Values from experiment

Q: What core-level binding energy has been measured for PdO (3d5/2, for Pd)?
A: 336.8 eV.

Task: give the experimental result for NiO (film, 2p3/2, referenced to C1s = 284.6 eV, ~2 nm anodic surface film on Ni, peak attributed to NiO, for Ni, 298 K).
Answer: core-level binding energy 854.7 eV